## KMnF3 (Pm-3m, cubic perovskite, LO mode, B-F stretching)
Measured results
highest zone-centre phonon: 483 cm⁻¹

## SrCl2 (Fm-3m, fluorite, F1u LO mode)
Measured results
highest zone-centre phonon: 228 cm⁻¹

## C (diamond)
Measured results
highest zone-centre phonon: 1332 cm⁻¹

## FeF2 (P42/mnm, rutile, Eu, LO)
Measured results
highest zone-centre phonon: 530 cm⁻¹

## Zr92.5Sc11Y4O207.5 (t' (tetragonal), highest Raman-active mode)
Measured results
highest zone-centre phonon: 640 cm⁻¹

## PtO (P42/mmc, B1g, highest of Raman-active modes only)
Measured results
highest zone-centre phonon: 657 cm⁻¹

## Al2O3 (R-3c, corundum, Eu LO mode)
Measured results
highest zone-centre phonon: 900 cm⁻¹

## InN (P63mc, wurtzite, E1(LO))
Measured results
highest zone-centre phonon: 592 cm⁻¹

## CdSiP2 (I-42d, chalcopyrite, LO, Γ5 symmetry, 298 K)
Measured results
highest zone-centre phonon: 512 cm⁻¹

## NaHF2 (A2u, HF2 asymmetric stretch, broad band)
Measured results
highest zone-centre phonon: 1500 cm⁻¹

## Ti3AlC2 (highest Raman-active mode, A1g)
Measured results
highest zone-centre phonon: 663 cm⁻¹

## CaMoO4 (I41/a, scheelite, LO, Eu mode)
Measured results
highest zone-centre phonon: 910 cm⁻¹

## CuInSe2 (I-42d, chalcopyrite, B2 LO mode)
Measured results
highest zone-centre phonon: 233 cm⁻¹

## Si (298 K)
Measured results
highest zone-centre phonon: 523 cm⁻¹

## PbMoO4 (I41/a, scheelite, LO, Eu mode)
Measured results
highest zone-centre phonon: 886 cm⁻¹

## PbTiO3 (A1(LO) mode)
Measured results
highest zone-centre phonon: 796 cm⁻¹

## BiFeO3 (R3c, rhombohedral R3c, bulk sample, E mode)
Measured results
highest zone-centre phonon: 525 cm⁻¹

## K2PdBr4
Measured results
highest zone-centre phonon: 260 cm⁻¹

## ZrSiO4 (I41/amd, zircon, A2u LO mode, infrared-active, along c)
Measured results
highest zone-centre phonon: 1108 cm⁻¹

## Fe2.14Ti0.86O4 (titanomagnetite, A1g Raman mode, Lorentzian fit)
Measured results
highest zone-centre phonon: 654.3 cm⁻¹

## PdO (P42/mmc, B1g, highest of Raman-active modes only)
Measured results
highest zone-centre phonon: 651 cm⁻¹

## C60 (film, fullerene, pristine, highest Raman-active mode)
Measured results
highest zone-centre phonon: 1573 cm⁻¹

## ZrTe3 (Ag diatomic Te-Te stretch)
Measured results
highest zone-centre phonon: 216 cm⁻¹

## Cs2HfF6 (P-3m1, A1g mode; LO frequencies not listed)
Measured results
highest zone-centre phonon: 572 cm⁻¹